Values from experiment

## Ca3Al2Si3O12 (polycrystal, garnet (grossularite), 298 K)
Lab-measured results
thermal conductivity: 5.48 W/(m K)

## Bi2Te3 (n-type, 423 K)
Lab-measured results
thermal conductivity: 1.207 W/(m K)

## TiO2 (P42/mnm, rutile, 300 K)
Lab-measured results
thermal conductivity: 7.4 W/(m K)

## Pb (film, plating)
Lab-measured results
thermal conductivity: 34.8 W/(m K)

## Ti (commercially pure, ASTM grade 1, 298 K)
Lab-measured results
thermal conductivity: 16 W/(m K)

## Zn (rolled, 293 K)
Lab-measured results
thermal conductivity: 110 W/(m K)

## NbC (fcc)
Lab-measured results
thermal conductivity: 14.2 W/(m K)

## CsBr (cubic, 273 K)
Lab-measured results
thermal conductivity: 0.94 W/(m K)

## Mg2SiO4 (ceramic, forsterite, 4-12% porosity, 373 K)
Lab-measured results
thermal conductivity: 4.18 W/(m K)

## Ag (300 K)
Lab-measured results
thermal conductivity: 429 W/(m K)

## Be (173 K)
Lab-measured results
thermal conductivity: 328 W/(m K)

## Ti (P63/mmc, hcp)
Lab-measured results
thermal conductivity: 21.9 W/(m K)

## C (diamond, 298 K)
Lab-measured results
thermal conductivity: 895 W/(m K)

## Sr0.92La0.08TiO3 (polycrystal, 300 K)
Lab-measured results
thermal conductivity: 3.5 W/(m K)

## Se (highest-purity specimen, along c, 300 K)
Lab-measured results
thermal conductivity: 4 W/(m K)

## Al2SiO5 (andalusite, 293 K)
Lab-measured results
thermal conductivity: 7.58 W/(m K)

## Y4Al2O9 (ceramic, YAM, dense, includes photon contribution, 1253 K)
Lab-measured results
thermal conductivity: 2.83 W/(m K)

## NaF (sample pressed at 8000 atm, 273 K)
Lab-measured results
thermal conductivity: 10.5 W/(m K)

## Ge (1000 K)
Lab-measured results
thermal conductivity: 17.4 W/(m K)

## TiC (face centered cubic, 2473 K)
Lab-measured results
thermal conductivity: 46.9 W/(m K)

## Pb (293 K)
Lab-measured results
thermal conductivity: 35.25 W/(m K)

## Ge (400 K)
Lab-measured results
thermal conductivity: 43.95 W/(m K)

## Ag3AsS3 (R3c, proustite, in the basal plane, 300 K)
Lab-measured results
thermal conductivity: 0.092 W/(m K)

## YBa2Cu3O7 (ceramic, sintered, 295 K)
Lab-measured results
thermal conductivity: 5 W/(m K)

## ZrSiO4 (zircon, natural mineral, along a, 422 K)
Lab-measured results
thermal conductivity: 4.24 W/(m K)

## Cu (pure, 500 K)
Lab-measured results
thermal conductivity: 388 W/(m K)

## Pb (600 K)
Lab-measured results
thermal conductivity: 31.4 W/(m K)

## TaBe12 (tetragonal, 1700 K)
Lab-measured results
thermal conductivity: 18.2 W/(m K)

## MoS2 (monolayer)
Lab-measured results
thermal conductivity: 34.5 W/(m K)

## Tc (polycrystal, 1000 K)
Lab-measured results
thermal conductivity: 55 W/(m K)

## As2Te3 (polycrystal, 298 K)
Lab-measured results
thermal conductivity: 1 W/(m K)

## AgInSe2 (298 K)
Lab-measured results
thermal conductivity: 3 W/(m K)